{"formula": "Ba2KNb2.5Ta2.5O15 (tungsten bronze)", "source": "measured", "ferroelectric Curie temperature [K]": 158}
{"formula": "K0.95Li0.05Ta0.48Nb0.52O3", "source": "measured", "ferroelectric Curie temperature [K]": 380}
{"formula": "(NH4)2BeF4 (first-order transition from incommensurate phase)", "source": "measured", "ferroelectric Curie temperature [K]": 177}
{"formula": "Pb2FeTaO6 (perovskite, relaxor)", "source": "measured", "ferroelectric Curie temperature [K]": 233}